Values from experiment

Task: give the experimental result for MoO3 (rhombic).
Answer: density 4.7 g/cm³

Q: What density has been measured for Na2Ga2SnS6 (α, orthorhombic)?
A: 3.073 g/cm³.